Values from experiment

compound & method & thermal conductivity [W/(m K)] \\
\hline
Na (bcc, 293 K) & experiment & 140 \\
Cd (polycrystal, 400 K) & experiment & 95 \\
Cu0.656Zn0.344 (yellow brass, 298 K) & experiment & 119 \\
Na (solid at the melting point, 371 K) & experiment & 120 \\
Mn (500 K) & experiment & 9 \\
Nb4AlC3 (298 K) & experiment & 14 \\
PbSe (doped thermoelectric material) & experiment & 4.1 \\
Y (P63/mmc, hcp, longitudinal rod specimen, 811 K) & experiment & 20 \\
Cu (293 K) & experiment & 407 \\
Au & experiment & 345 \\
Al (polycrystal, 99.0% pure) & experiment & 214 \\
Ge (fcc, 293 K) & experiment & 63 \\
Cu (polycrystal, oxygen-free copper, 99.95%) & experiment & 391 \\
PbSe (2.7e+19 carriers per cm³, lattice part, p-type, Na and Cl doped, grown with 3 NaCl per PbSe, 298 K) & experiment & 1.7 \\
In & experiment & 86 \\
UN (Fm-3m, fcc, rock-salt type) & experiment & 13 \\
Ti1.031S2 (polycrystal, lattice part, textured polycrystal, in the basal plane, 660 K) & experiment & 1.5 \\
NbC (fcc) & experiment & 14 \\
Au (293 K) & experiment & 296 \\
SiO2 (amorphous, electrically fused quartz (Type I)) & experiment & 1.4 \\
PbSe (lattice part, 700 K) & experiment & 0.8 \\
NH4Br (solid, sample pressed at 8000 atm, 273 K) & experiment & 2.5 \\
SiO2 (amorphous, 315 K) & experiment & 1.2 \\
Zn (194 K) & experiment & 124 \\
ThO2 (ceramic, hot pressed, bulk density 9.58 g/cm3, 366 K) & experiment & 12 \\
LiF (isotopically mixed, 50.1% 6Li, 150 K) & experiment & 37 \\
LiCaAlF6 (P-31c, Cr-doped, along c) & experiment & 5.1 \\
Ge40Sb10Te50 (bulk sample) & experiment & 1.1 \\
Ag (300 K) & experiment & 423 \\
Cr (polycrystal, 600 K) & experiment & 83 \\
AlN (ceramic, filler granules pre-sintered with Y2O3 aid) & experiment & 195 \\
Si3N4 (bulk) & experiment & 10 \\